Reported measurements

- SrTiO3 (Pm-3m, cubic perovskite, 112 K): unit cell (measured) a = 3.9 Å
- Rb2KRhF6 (Fm-3m, powder, elpasolite): unit cell (measured) a = 8.876 Å
- Fe2O3 (maghemite (gamma)): unit cell (measured) a = 8.337 Å, c = 24.99 Å
- Ni13P3Sn8 (powder, T4, triclinic Ni13P3Sn8 type): unit cell (measured) a = 6.481 Å
- Fe2O3 (powder, maghemite, natural soil magnetic extract, contains Al impurity): unit cell (measured) a = 8.314 Å
- SmBr3 (PuBr3 type): unit cell (measured) a = 12.63 Å, b = 4.04 Å, c = 9.07 Å
- KMo4O6 (P4/mbm, form II (high-pressure)): unit cell (measured) a = 9.612 Å, c = 2.95 Å
- P2O5 (R3c, M-P2O5 (molecular lattice, P4O10 molecules)): unit cell (measured) a = 10.31 Å, c = 13.3 Å
- CdS (cubic): unit cell (measured) a = 5.81 Å
- EuIr2 (Fd-3m, C15 Laves phase (Cu2Mg type)): unit cell (measured) a = 7.566 Å
- MoTe2 (P63/mmc, 2H, slightly Te-deficient, MoTe2-x with x 0.01-0.1): unit cell (measured) a = 3.519 Å, c = 13.964 Å
- SnAs0.9Se0.1: unit cell (measured) a = 5.734 Å
- Na5Fe3F14 (P42212, γ, tetragonal chiolite type, quenched high-temperature phase, 298 K): unit cell (measured) a = 7.34 Å
- Li14Zn(GeO4)4 (powder, γII-Li3PO4 type): unit cell (measured) a = 10.868 Å, b = 6.222 Å, c = 5.168 Å
- Li4WO5 (powder, low-temperature, doubled cell from superstructure lines): unit cell (measured) a = 8.29 Å
- Na2CrOH(CrO4)2 (powder): unit cell (measured) a = 8.518 Å, b = 5.998 Å, c = 7.536 Å
- MnO2 (P42/mnm, pyrolusite, variable between samples): unit cell (measured) c = 2.87 Å
- Cu0.26WO3 (orthorhombic tungsten bronze): unit cell (measured) a = 3.88 Å, b = 3.73 Å, c = 7.74 Å
- CuMgBi (C1): unit cell (measured) a = 6.26 Å
- Mg1.04Fe1.94V0.02O4 (Fd-3m, ceramic, spinel, quenched from 900 C): unit cell (measured) a = 8.383 Å
- Cu11.5Sn0.5Sb4S13 (cubic): unit cell (measured) a = 10.365 Å
- Fe3.4Zn0.6N (powder, perovskite-like γ', mechanosynthesised, aged at 830 K; Zn content from Rietveld site occupancy): unit cell (measured) a = 3.799 Å
- Cs2NaVF6 (R-3m, 12L elpasolite, Cs2NaCrF6 type): unit cell (measured) a = 6.267 Å, c = 30.4 Å
- Tm3Ni2.2Ga8.8 (La3Al11 type): unit cell (measured) a = 4.127 Å, b = 12.25 Å, c = 9.49 Å
- Sm6Ge2.5S14 (hexagonal, Dy6Ge2.5S14 type): unit cell (measured) a = 9.94 Å, c = 5.82 Å
- NaIO3 (orthorhombic): unit cell (measured) a = 5.74 Å, b = 6.37 Å, c = 8.1 Å
- Ca3Al6Si18O48(H2O)16 (epistilbite): unit cell (measured) b = 17.7 Å, c = 10.2 Å
- BCl3 (P63/m, BCl3 type, 90 K): unit cell (measured) a = 6.14 Å, c = 6.603 Å
- SrNa2P4O12(H2O)6: unit cell (measured) a = 7.332 Å, b = 7.663 Å, c = 14.408 Å
- (Cr0.53Fe0.47)1.20Sb (P63/mmc, partially filled Ni2In type): unit cell (measured) a = 4.149 Å, c = 5.372 Å
- KAlP2O7 (monoclinic): unit cell (measured) c = 8.045 Å
- LaFe2Ge2 (I4/mmm, CeAl2Ga2 type): unit cell (measured) a = 4.11 Å, c = 10.581 Å